Measured properties

[experimental] NF3 (solid): melting point = -207 °C
[experimental] Mg2P2O7 (monoclinic): melting point = 1395 °C
[experimental] NiBe: melting point = 1472 °C
[experimental] Na2O (Fm-3m, anti-CaF2 type): melting point = 1132 °C